Reported measurements

By experiment, one obtains for Al2SiO5 (Pnma, sillimanite, 298 K) a standard entropy of 95.08 J/(mol K). By experiment, one obtains for CuSO4(H2O) (298 K) a standard entropy of 149.7 J/(mol K). Measurements on KCl (sylvite, 298 K) yield a standard entropy of 82.7 J/(mol K). Measurements on Na2CaMg5Si8O22(OH)2 (C2/m, richterite, 298 K) yield a standard entropy of 575.7 J/(mol K). Measurements on Rb2SeO4 (derived from Gibbs energy and enthalpy, 298.15 K) yield a standard entropy of 232.32 J/(mol K). Measurements on CuSO4 (orthorhombic) yield a standard entropy of 109 J/(mol K). Measurements on FeF3 (trigonal) yield a standard entropy of 98 J/(mol K). Measurements on UO2.33 (298 K) yield a standard entropy of 83.51 J/(mol K). By experiment, one obtains for CaAl4O7 (298 K) a standard entropy of 177.9 J/(mol K). By experiment, one obtains for VB (298 K) a standard entropy of 28 J/(mol K). Measurements on As (298.15 K) yield a standard entropy of 34.97 J/(mol K). Measurements on KMgCl3(H2O)6 (298 K) yield a standard entropy of 461.6 J/(mol K). By experiment, one obtains for Al2SiO5 (andalusite, 298 K) a standard entropy of 92.7 J/(mol K). By experiment, one obtains for Nb (bcc, 298 K) a standard entropy of 36.6 J/(mol K). Measurements on Mg (298 K) yield a standard entropy of 32.59 J/(mol K). By experiment, one obtains for MgAl2O4 (Fd-3m, spinel, 298 K) a standard entropy of 84.535 J/(mol K). By experiment, one obtains for CaTiO3 (monoclinic) a standard entropy of 94 J/(mol K). Measurements on BaO yield a standard entropy of 70.43 J/(mol K). By experiment, one obtains for PbSO4 (anglesite, 298 K) a standard entropy of 148.6 J/(mol K). Measurements on Ba(OH)2 (298 K) yield a standard entropy of 107 J/(mol K). Measurements on TiAl3 (298 K) yield a standard entropy of 94.56 J/(mol K). By experiment, one obtains for SrSO4 (celestite, 298 K) a standard entropy of 117.2 J/(mol K). By experiment, one obtains for Os (hexagonal, 298 K) a standard entropy of 33 J/(mol K). By experiment, one obtains for MnS (298 K) a standard entropy of 78.17 J/(mol K). By experiment, one obtains for InBr3 (298 K) a standard entropy of 178.7 J/(mol K). By experiment, one obtains for CdSe (α, 298 K) a standard entropy of 86.5 J/(mol K). By experiment, one obtains for RbO2 (298.15 K) a standard entropy of 130.1 J/(mol K). Measurements on GeSe2 (orthorhombic) yield a standard entropy of 113 J/(mol K). Measurements on Ag9GaTe6 (298 K) yield a standard entropy of 867 J/(mol K). Measurements on CoSe2 (slightly extrapolated from data up to 282 K, read from graph, 298 K) yield a standard entropy of 97.2 J/(mol K). Measurements on WOF4 (C2/m, 298.15 K) yield a standard entropy of 175.7 J/(mol K). By experiment, one obtains for InP (298 K) a standard entropy of 59.8 J/(mol K).